ZnO (undoped, seeded chemical vapor transport, ND-NA 1e17 cm-3, Hall) | measured | electron mobility 207 cm²/(V s)
La0.1Co4Sb12 (2.3e+20 carriers per cm³, filled skutterudite, nominal filling, 4.9% void occupancy found) | measured | electron mobility 14 cm²/(V s)
SiC (R3m, 3.5e+17 carriers per cm³, 15R, n-type, nitrogen doped, compensated, Hall, 298 K) | measured | electron mobility 220 cm²/(V s)
Ga0.5In0.5Sb (polycrystal, 5.6e+17 carriers per cm³, Te-doped, 300 K) | measured | electron mobility 6470 cm²/(V s)
CdTe (F-43m, zinc blende, approximate) | measured | electron mobility 1000 cm²/(V s)
InSb (cubic, 300 K) | measured | electron mobility 80000 cm²/(V s)
SnO2 (film, 5.3e+20 carriers per cm³, spatial ALD at 100 C, H2O2 oxidant, 50 sccm carrier gas, oxygen-deficient) | measured | electron mobility 19 cm²/(V s)
CdS (n-type, approximate value) | measured | electron mobility 250 cm²/(V s)
Ga2O3 (5.1e+18 carriers per cm³, β, optical mobility from plasma broadening, taking m*=0.28; n-type, Sn-doped, along a) | measured | electron mobility 47 cm²/(V s)
TiS2 (P-3m1, 9e+20 carriers per cm³, C6 (CdI2 type), n-type, slightly Ti-rich, in the basal plane, Hall, 298 K) | measured | electron mobility 9.7 cm²/(V s)
Ge (low field, intrinsic or lightly doped, 300 K) | measured | electron mobility 3900 cm²/(V s)
InAs (lightly doped, 300 K) | measured | electron mobility 33000 cm²/(V s)
GaAs (F-43m, zincblende, highest reported, liquid-phase epitaxial material, 300 K) | measured | electron mobility 9820 cm²/(V s)
ZnO (film, 3e+19 carriers per cm³, In-doped 2 wt%, as-deposited) | measured | electron mobility 2 cm²/(V s)
CdTe (300 K) | measured | electron mobility 1100 cm²/(V s)
PbSe (Fm-3m, rock salt, 300 K) | measured | electron mobility 1050 cm²/(V s)
InP | measured | electron mobility 6600 cm²/(V s)
CdTe (guide value for pure material, 298 K) | measured | electron mobility 1000 cm²/(V s)
InBi (tetragonal, 300 K) | measured | electron mobility 30 cm²/(V s)
In2O3 (film, Sn-doped (ITO), laser-irradiated, deposited at room temperature, Hall) | measured | electron mobility 40 cm²/(V s)
InSb (approximate, 298 K) | measured | electron mobility 77000 cm²/(V s)
CdGeP2 (I-42d, 7e+15 carriers per cm³, chalcopyrite, n-type, Sb-doped, Hall, 300 K) | measured | electron mobility 30 cm²/(V s)
C (Fd-3m, film, diamond, P-doped, 7e16 cm-3 phosphorus, Hall, 300 K) | measured | electron mobility 660 cm²/(V s)
GaAs (film, 1e+19 carriers per cm³, n-type, Si-doped) | measured | electron mobility 1000 cm²/(V s)
SiC (P63mc, film, 1e+18 carriers per cm³, 6H, n-type epitaxial layer, As-doped, 873 K) | measured | electron mobility 21 cm²/(V s)
Ag2S (α, monoclinic) | measured | electron mobility 63 cm²/(V s)
CdS (P63mc, wurtzite, 300 K) | measured | electron mobility 300 cm²/(V s)
BP (300 K) | measured | electron mobility 40 cm²/(V s)
Rb (Hall, 298 K) | measured | electron mobility 38 cm²/(V s)
GaSb (drift, 300 K) | measured | electron mobility 5000 cm²/(V s)
ZnO (film, 1e+20 carriers per cm³, undoped, rf sputtered at 90 C, Hall) | measured | electron mobility 120 cm²/(V s)
AlAs0.16Sb0.84 (film, 2.4e+16 carriers per cm³, n-type, Te-doped, MBE, Hall, 77 K) | measured | electron mobility 248 cm²/(V s)